Experimental results

Q: What magnetic order has been measured for SmNiSn (Pnma, TiNiSi type)?
A: antiferromagnetic.

Task: give the experimental result for Tb (lowest-temperature phase).
Answer: magnetic order ferromagnetic

Q: What magnetic order has been measured for GdBa2Cu3O7 (123-type, Gd moments, oxygen content 7-delta, for Gd)?
A: antiferromagnetic.

Q: What magnetic order has been measured for FeTiO3 (ilmenite, at low temperature)?
A: antiferromagnetic.

Task: give the experimental result for HoNi2B2C (body-centred tetragonal).
Answer: magnetic order antiferromagnetic

Q: What magnetic order has been measured for Fe9S11 (smythite)?
A: ferrimagnetic.

Task: give the experimental result for Ca2Fe1.5Cr0.5O5 (Pnma, brownmillerite, G-type).
Answer: magnetic order antiferromagnetic

Task: give the experimental result for Mn0.545Ga0.455 (η, CuAu-type face-centered tetragonal).
Answer: magnetic order ferrimagnetic

Task: give the experimental result for PrBa2Cu3O6 (Pr ordering).
Answer: magnetic order antiferromagnetic

Task: give the experimental result for Tb5Si2Ge2.
Answer: magnetic order ferromagnetic

Q: What magnetic order has been measured for UNiSn?
A: antiferromagnetic.

Q: What magnetic order has been measured for FeGe (hexagonal)?
A: antiferromagnetic.

Q: What magnetic order has been measured for FeAs?
A: antiferromagnetic.

Q: What magnetic order has been measured for FeGeO3 (Pbca)?
A: antiferromagnetic.

Q: What magnetic order has been measured for HoSe (type II, zero field, deduced from magnetization)?
A: antiferromagnetic.

Task: give the experimental result for Sm2Mo2O7 (pyrochlore).
Answer: magnetic order ferromagnetic

Q: What magnetic order has been measured for La2CuO3.97 (oxygen-deficient y = 0.03)?
A: antiferromagnetic.

Task: give the experimental result for (V0.96Cr0.04)2O3 (semiconducting low-temperature phase).
Answer: magnetic order antiferromagnetic

Task: give the experimental result for TbMo6S8 (nominal Tb content 1.0 to 1.2).
Answer: magnetic order antiferromagnetic

Task: give the experimental result for Sr2CoReO6.
Answer: magnetic order antiferromagnetic

Q: What magnetic order has been measured for BiFeO3 (cycloidal spin modulation)?
A: antiferromagnetic.

Q: What magnetic order has been measured for NaMnF3 (Pnma, canted, weak ferromagnetic moment)?
A: antiferromagnetic.

Task: give the experimental result for Dy (P63/mmc, hcp, moments in basal plane).
Answer: magnetic order ferromagnetic

Q: What magnetic order has been measured for SmVO3 (orthorhombic, canted)?
A: antiferromagnetic.

Q: What magnetic order has been measured for SrCoO3 (Pm-3m, cubic perovskite, high-pressure synthesis)?
A: ferromagnetic.

Task: give the experimental result for CrI3 (monoclinic stacking, bilayer, A-type (antiferromagnetic between layers)).
Answer: magnetic order antiferromagnetic

Q: What magnetic order has been measured for Mn3La2(NO3)12(H2O)24?
A: antiferromagnetic.

Q: What magnetic order has been measured for FeF2 (P42/mnm, rutile, spins along tetragonal axis)?
A: antiferromagnetic.

Task: give the experimental result for Y3Ga1.2Fe3.8O12 (Ia-3d, garnet).
Answer: magnetic order ferrimagnetic

Q: What magnetic order has been measured for Zn0.95Co0.05O (film, pulsed laser deposited, moment depends on carrier density, 298 K)?
A: ferromagnetic.

Task: give the experimental result for CeAg2Si2.
Answer: magnetic order antiferromagnetic

Q: What magnetic order has been measured for Co90Zr10 (amorphous, down to 1.5 K)?
A: ferromagnetic.